Measured properties

| compound | piezoelectric coefficient d33 [pC/N], lab-measured |
|---|---|
| Na0.5Bi0.5TiO3 (ceramic, poled ceramic, 298 K) | 81 |
| ZnO | 12.3 |
| Ba0.856Ca0.144Ti0.9168Hf0.0832O3 (ceramic, rhombohedral-tetragonal phase boundary, 298 K) | 410 |
| Sc0.35Al0.65N (film) | 16 |
| Pb0.92La0.08(Zr0.65Ti0.35)0.98O3 (ceramic, poled ceramic) | 682 |
| PbZr0.6Ti0.4O3 (film, oriented film on substrate, along [111]) | 40 |
| BaTiO3 (ceramic, poled ceramic) | 191 |
| PbZn0.0667Nb0.1333Zr0.4Ti0.4O3 (ceramic, perovskite, doped with 0.8 wt% CoCO3, sintered at 1100 C) | 451 |
| K0.472625Na0.472625Li0.04975Ba0.005Nb0.94525Sb0.04975Ti0.005O3 (ceramic) | 209 |
| Pb3MgNb2O9 (ceramic, field-induced, maximum, at 1.2 MV/m bias, 291 K) | 240 |
| Pb(Mg0.3333Nb0.6667)0.72Ti0.28O3 ([001]-poled, multidomain, effective 4mm symmetry, 298 K) | 1182 |
| Na0.425K0.05Bi0.475Ba0.05TiO3 (ceramic, perovskite, near morphotropic phase boundary) | 148 |
| K0.47Na0.47Li0.06Nb0.94Bi0.06O3 (ceramic, perovskite, pressureless sintered ceramic) | 90 |
| (K0.44Na0.52Li0.04)(Nb0.86Ta0.10Sb0.04)O3 (ceramic, tetragonal perovskite, untextured) | 300 |
| K0.95Li0.05Ta0.31Nb0.69O3 (approximate value, poled along [001]) | 400 |
| PbNb2O6 (ceramic, poled) | 80 |
| K0.5Na0.5NbO3 (ceramic, orthorhombic, hot pressed) | 127 |
| PbZr0.53Ti0.47O3 (ceramic, poled, doped with 1 mol% Nb2O5) | 260 |
| Sr2Bi4Ti5O18 (ceramic, bismuth layer-structured, m = 5, orthorhombic, poled, grain-oriented, hot-forged) | 50 |
| Pb0.80Ca0.20TiO3 (ceramic, poled, 298 K) | 24.6 |
| Ba0.85Ca0.15Ti0.9Zr0.1O3 (ceramic, R-O-T phase boundary, 298 K) | 572 |
| PbTiO3 (tetragonal (4mm)) | 117 |
| K0.5Na0.5NbO3 (ceramic, air-fired, poled ceramic) | 80 |
| K2.89Li1.55Nb5.11O15 (tetragonal) | 57 |
| Ba0.88Ca0.12Ti0.94Sn0.06O3 (ceramic) | 220 |
| BaTiO3 (ceramic, 3D printed by DLP, sintered) | 160 |
| BaTiO3 (poled, pure) | 191 |
| BaTiO3 (ceramic, two-step sintered, 1.6 um grain size) | 460 |
| K0.458325Na0.458325Li0.05335Ag0.03Nb0.97Ta0.03O3 (ceramic, perovskite) | 180 |
| Pb(Mg0.33333Nb0.66667)O3 (film, film on substrate, under 70 kV/cm bias, along [111], 298 K) | 65 |
| Bi7Ti4NbO21 | 13 |
| Ba0.92Ca0.08TiO3 (ceramic, tetragonal, textured ceramic, 67% texture, along [111]) | 113 |